Reported measurements

formula & method & melting point [°C] \\
\hline
Ce(NO3)3(H2O)6 & experiment & 39 \\
TiCu4 (β, incongruent, peritectic) & experiment & 890 \\
Ba2NaNb5O15 & experiment & 1480 \\
AgGaGeS4 (orthorhombic, incongruent) & experiment & 840 \\
N2H4 (solid) & experiment & 2 \\
PuBr3 & experiment & 681 \\
ErI3 (R-3, FeCl3 type) & experiment & 1010 \\
P2O5 (midpoint of a reported range) & experiment & 583 \\
Th (β) & experiment & 1750 \\
Sc2SrO4 (orthorhombic) & experiment & 2120 \\
Pt3Sn (incongruent) & experiment & 1360 \\
PbSb2S4 (zinckenite, incongruent, to robinsonite and melt) & experiment & 545 \\